Zn3P2 (298 K) by measurement -> formation enthalpy -159.1 kJ/mol
MnS (298 K) by measurement -> formation enthalpy -204.2 kJ/mol
K2CO3(H2O)1.5 by measurement -> formation enthalpy -1609 kJ/mol
HgO (red, hexagonal, 298 K) by measurement -> formation enthalpy -89.5 kJ/mol
MgFe2O4 (magnesioferrite, inverse spinel, 298 K) by measurement -> formation enthalpy -1427 kJ/mol
Fe3O4 (magnetite, 298 K) by measurement -> formation enthalpy -1120.9 kJ/mol
Na2CO3(H2O)10 (298 K) by measurement -> formation enthalpy -4081.3 kJ/mol
TiCl3 (R-3, D0_5, 298 K) by measurement -> formation enthalpy -714.2 kJ/mol
H3PO4 (298 K) by measurement -> formation enthalpy -1286 kJ/mol
Cu3As (298.15 K) by measurement -> formation enthalpy -11.715 kJ/mol
Ca3Al2Si3O12 (Ia-3d, grossular, assessed for consistency with phase equilibria, 298 K) by measurement -> formation enthalpy -6632.9 kJ/mol
LuCl3 by measurement -> formation enthalpy -986 kJ/mol
Na3AlF6 (cryolite, 298 K) by measurement -> formation enthalpy -3318 kJ/mol
MgSeO3(H2O)6 (298 K) by measurement -> formation enthalpy -2704.4 kJ/mol
VC (Fm-3m, NaCl type, 298 K) by measurement -> formation enthalpy -102 kJ/mol
MgCu2 (Fd-3m, C15) by measurement -> formation enthalpy -35 kJ/mol
Fe3O4 (298 K) by measurement -> formation enthalpy -1115 kJ/mol
TiBr2 (P-3m1, CdI2 type) by measurement -> formation enthalpy -398 kJ/mol
Fe4N (298 K) by measurement -> formation enthalpy -11 kJ/mol
Nb2C (β, hexagonal, 298 K) by measurement -> formation enthalpy -195.1 kJ/mol
CuS (298 K) by measurement -> formation enthalpy -48.534 kJ/mol
SrSO4 (celestite, 298 K) by measurement -> formation enthalpy -1459 kJ/mol
BaMoO4 (tetragonal) by measurement -> formation enthalpy -1538 kJ/mol
SrI2 (298 K) by measurement -> formation enthalpy -570 kJ/mol